compound, source, refractive index
Lu2O3, experimental, 1.9
"H4Fe2Si2O9(H2O)2 (at 589 nm, canbyite, average, indices variable, greatest principal value)", experimental, 1.582
"Ca3Cr2Si3O12 (at 589 nm, uvarovite)", experimental, 1.865
"Zn2(AsO4)OH (at 589 nm, adamite, natural, Laurium, least principal value)", experimental, 1.708